Laboratory data

Mn5Si2O8(OH)2 (alleghanyite) | measured | unit cell b = 4.86 Å, c = 8.3 Å
LiMg(PO4) (powder, triphylite Mg-analogue) | measured | unit cell a = 10.114 Å, b = 5.928 Å, c = 4.666 Å
Pr1.112Fe4B4 (Fe-B sublattice subcell of composite structure, 298 K) | measured | unit cell c = 3.89 Å
Cu2GeSe3 | measured | unit cell a = 5.55 Å
Pr2ReC2 (powder) | measured | unit cell a = 6.656 Å, b = 5.345 Å, c = 10.184 Å
Ca(Mn0.5Re0.5)O3 (orthorhombic perovskite) | measured | unit cell b = 7.82 Å
CoV2O4 (Fd-3m, spinel) | measured | unit cell a = 8.407 Å
HgBa2Ca2Cu3O8 (film, Hg-1223, as-grown c-axis film on SrTiO3, likely strained) | measured | unit cell c = 15.68 Å
Mn2SnS4(N2H4)2 (triclinic) | measured | unit cell a = 8.16 Å, b = 10.253 Å, c = 12.693 Å
HgSO4(H2O) | measured | unit cell a = 5.42 Å, b = 8.94 Å, c = 7.82 Å
Rb2Ni2O5 (tetragonal) | measured | unit cell a = 5.02 Å, c = 6.58 Å
Bi2Pb0.3Sr2Ca2Cu3O10.0984 (ceramic, Bi-2223, orthorhombic, nominal composition, sample 70% Bi-2223 with Bi-2212, sintered at 820 C) | measured | unit cell a = 5.403 Å, b = 5.477 Å, c = 37.007 Å
Mg3ClB7O13 (β-boracite, cubic, form stable above 265 C) | measured | unit cell a = 12.1 Å
La0.3Sr0.7Ti0.4Co0.6O3 (Pm-3m, powder, cubic perovskite, 1173 K) | measured | unit cell a = 3.937 Å
ZnO (P63mc, film, wurtzite, flame CVD film deposited at 20 °C) | measured | unit cell a = 3.254 Å, c = 5.217 Å
ErTiO3 (orthorhombic) | measured | unit cell a = 5.318 Å, b = 5.657 Å, c = 7.613 Å